Values from experiment

compound, source, magnetic order
"SeMnO3 (Pnma, polycrystal, orthorhombically distorted perovskite)", experimental, antiferromagnetic
"CuMnSb (F-43m, cubic)", experimental, antiferromagnetic
GdTe2 (tetragonal), experimental, antiferromagnetic
Gd2Zn17, experimental, antiferromagnetic
NiO (fcc), experimental, antiferromagnetic
"La0.65Ca0.3Na0.05MnO3 (Pnma, polycrystal, orthorhombic perovskite)", experimental, ferromagnetic
Na3Co2SbO6, experimental, antiferromagnetic
"LaMnAsO (P4/nmm, ZrCuSiAs type, G-type)", experimental, antiferromagnetic
CdCr2O4 (spinel), experimental, antiferromagnetic
Ag2NiAlF7 (small ferromagnetic component), experimental, antiferromagnetic
"HoNi2B2C (commensurate, below the Néel temperature)", experimental, antiferromagnetic
YFe2 (cubic), experimental, ferromagnetic